Experimental results

Q: What density has been measured for Au (293 K)?
A: 19290 kg/m³.

Task: give the experimental result for Li2O (theoretical density, 298 K).
Answer: density 2010 kg/m³